Values from experiment

Task: give the experimental result for CaB6.
Answer: work function 2.86 eV

Q: What work function has been measured for LaB6 (ceramic, sintered rod, effective thermionic value with Richardson constant 40 A/cm2/K2)?
A: 2.4 eV.

Task: give the experimental result for Y2O3.
Answer: work function 2 eV

Task: give the experimental result for Ca (polycrystal, averaged literature data).
Answer: work function 2.8 eV

Q: What work function has been measured for Pt (polycrystal, value at 0 K)?
A: 5.32 eV.

Q: What work function has been measured for ThB6?
A: 2.9 eV.

Task: give the experimental result for Re.
Answer: work function 5.12 eV

Q: What work function has been measured for (ZrO2)0.9(CaO)0.1?
A: 3.1 eV.

Task: give the experimental result for Si ((111) face, n-type 1 ohm cm, 7x7, bands flattened by surface photovoltage, 60 K).
Answer: work function 4.65 eV

Q: What work function has been measured for Pt (average of widely scattered measurements)?
A: 5.48 eV.

Task: give the experimental result for Ir.
Answer: work function 5.27 eV

Task: give the experimental result for Be.
Answer: work function 4.95 eV